composition	density (experimental) [g/cm³]
K3Fe(CN)6	1.89
K2LiAlF6 (P3m1, high-temperature form, directly measured density)	2.996
ZnGa2S4 (defect chalcopyrite, structure type marked uncertain)	3.8
EuF3	6.79
RhSi (P213, B20)	8.3
MnCO3 (R-3c, rhodochrosite, calcite type, specific gravity)	3.7
PdSb (P63/mmc, sudburyite, calculated from X-ray cell)	9.41
CaCO3 (calcite)	2.7